Measurements on Ni (Fm-3m, fcc, for Ni) yield an activation energy of diffusion of 284 kJ/mol.
Measurements on FeO (iron-deficient, 52.5 at% O, for Fe, 973 to 1373 K) yield an activation energy of diffusion of 127 kJ/mol.